Measured properties

## AlSb
Experimental results
zone-centre LO phonon: 42 meV

## GaN (film, grown on SiC, 50 K)
Experimental results
zone-centre LO phonon: 92 meV

## CdTe (from phonon replica spacing of Y band)
Experimental results
zone-centre LO phonon: 21.3 meV

## GaAs (listed as maximum phonon energy)
Experimental results
zone-centre LO phonon: 36 meV

## Ga0.27In0.73P0.40As0.60 (F-43m, zincblende, LO2, lower of two LO modes)
Experimental results
zone-centre LO phonon: 32 meV

## CdTe (F-43m, zincblende, 4 K)
Experimental results
zone-centre LO phonon: 21.2 meV

## InP (zincblende, 300 K)
Experimental results
zone-centre LO phonon: 42.7 meV

## CdTe (polycrystal, Cl-doped, from replica spacing)
Experimental results
zone-centre LO phonon: 21.3 meV